Reported measurements

| composition | Young's modulus [GPa], measured |
|---|---|
| C (Fd-3m, diamond, approximate, averaged over directions) | 1100 |
| SiC (film, CVD coating on graphite, mean of 5 samples, derived from coated and uncoated beam moduli) | 325 |
| Gd (isotropic mean value) | 56.1 |
| Cu (fcc, minimum over crystal directions) | 66.7 |
| Fe3O4 (polycrystal, cubic, 293 K) | 230 |
| C (amorphous, film, ta-C, tetrahedral amorphous carbon, 88% sp3, hydrogen-free) | 757 |
| BaTiO3 (ceramic, piezoelectric ceramic, listed as elastic modulus) | 110 |
| Ni (Fm-3m, fcc, directionally solidified, <100> growth texture, along [100]) | 125 |
| Fe (along [100], 298 K) | 125 |
| Ta (773 K) | 172.3 |
| Ni (quasi-isotropic, 298 K) | 212.27 |
| SiO2 (amorphous, fibre) | 75 |
| ZrC (polycrystal, cubic, 293 K) | 407 |
| Al (polycrystal, random orientation) | 71 |
| As | 39 |
| B4C (whisker) | 490 |
| Ti (polycrystal, wrought commercial purity grade II, fully dense) | 103 |
| Al2O3 (ceramic, 1673 K) | 225 |
| Pd0.953Ru0.047 (annealed, 298 K) | 148 |
| CsBr (Pm-3m) | 22 |
| Ni (220 K) | 230 |
| Fe (α, bcc, along [111]) | 284 |
| Al (Fm-3m, fcc) | 69.14 |
| Eu (bcc) | 18.2 |
| Ce0.12Zr0.88O2 (ceramic, tetragonal, typical value, 12 mol% CeO2 TZP) | 200 |
| Co | 209.86 |
| C (graphite, whisker, along whisker axis) | 704 |
| SiO2 (low cristobalite) | 65.2 |
| Ru | 414 |
| WC (ceramic, 298 K) | 688 |
| W (commercially pure, 298 K) | 400 |
| MgO (ceramic, hot pressed, 298 K) | 332 |